PbF2 (cubic, 298 K) | measured | elastic constant C44 21 GPa
Ni0.50Mn0.284Ga0.216 (5M martensite, pseudo-tetragonal) | measured | elastic constant C44 48 GPa
U (α, 298 K) | measured | elastic constant C44 124 GPa
GaN (P63mc, wurtzite, bulk) | measured | elastic constant C44 105 GPa
AlAs (cubic, 298 K) | measured | elastic constant C44 59 GPa
KBr | measured | elastic constant C44 5 GPa
(ZrO2)0.845(Y2O3)0.155 (cubic) | measured | elastic constant C44 66 GPa
Ni (Fm-3m, fcc) | measured | elastic constant C44 122 GPa
KNbO3 (cubic) | measured | elastic constant C44 90 GPa
Si3N4 (P63/m, β) | measured | elastic constant C44 124 GPa
NaF (cubic, 298 K) | measured | elastic constant C44 28 GPa
GaSb | measured | elastic constant C44 43 GPa
Tb (P63/mmc, α, close-packed hexagonal, 300 K) | measured | elastic constant C44 22 GPa
CsBr (293 K) | measured | elastic constant C44 7.5 GPa
Cu0.969Al0.031 (α, adiabatic, 298 K) | measured | elastic constant C44 76 GPa
RbF (Fm-3m, rocksalt, low-temperature limit) | measured | elastic constant C44 9.6 GPa
CaF2 (293 K) | measured | elastic constant C44 34 GPa
CaWO4 (scheelite, 298 K) | measured | elastic constant C44 34 GPa
C (Fd-3m, diamond, adiabatic, 298 K) | measured | elastic constant C44 576 GPa
GaP (300 K) | measured | elastic constant C44 70 GPa
Pb (Fm-3m, fcc, 298 K) | measured | elastic constant C44 14 GPa
W (cubic, 298 K) | measured | elastic constant C44 151 GPa
SiO2 (coesite, 298 K) | measured | elastic constant C44 68 GPa
CdF2 | measured | elastic constant C44 21 GPa
Bi12SiO20 | measured | elastic constant C44 25 GPa
LiF (293 K) | measured | elastic constant C44 64 GPa
Mo (bcc, 298 K) | measured | elastic constant C44 109 GPa
ZnS (cubic) | measured | elastic constant C44 44 GPa
ZnTe (cubic, 298 K) | measured | elastic constant C44 31 GPa
V2O3 (high-temperature metallic phase, 273 K) | measured | elastic constant C44 80 GPa
Y3Al5O12 (cubic, 298 K) | measured | elastic constant C44 114 GPa
Cu (fcc) | measured | elastic constant C44 76 GPa